Laboratory data

compound	heat capacity (measured) [J/(mol K)]
Hg2Cl2 (298.15 K)	101
Si (Fd-3m, diamond cubic)	19.5
Tm (hexagonal close-packed, 273 K)	27
Cu (mean over 0-100 C, 273 to 373 K)	24.45
MgNi2	73.34
Ca3(PO4)2 (298 K)	227.8
Na2S2O3(H2O)5 (294 K)	359
S (298 K)	22.7
NaCl (rock salt, mean over range, 286 to 318 K)	53.6
TiO2 (P42/mnm, rutile)	56.7
Al2O3 (R-3c, sapphire, 300 K)	76.5
NaI (Fm-3m, rock salt, 295 K)	52.26